Reported measurements

## Co2Si
Measured results
Young's modulus: 150 GPa

## Hf (643 K)
Measured results
Young's modulus: 95.12 GPa

## Y2Fe14B (polycrystal, sintered, 298 K)
Measured results
Young's modulus: 144 GPa

## MgAl2O4 (polycrystal, cubic, 293 K)
Measured results
Young's modulus: 271 GPa

## Zn (polycrystal, rolled)
Measured results
Young's modulus: 82.38 GPa

## Zn (hcp, along c)
Measured results
Young's modulus: 35.6 GPa

## Cu (UNS C10100)
Measured results
Young's modulus: 115 GPa

## BaTiO3 (1/s11E, constant field, perpendicular to poling axis, along a)
Measured results
Young's modulus: 124 GPa

## HfB2 (approximate value)
Measured results
Young's modulus: 520 GPa

## Ti (polycrystal, commercial-purity titanium, grades 1 and 2, 699.8 K)
Measured results
Young's modulus: 77.2 GPa

## Cr3C2 (ceramic)
Measured results
Young's modulus: 370 GPa

## Si3N4 (ceramic, hot isostatically pressed, 293 K)
Measured results
Young's modulus: 350 GPa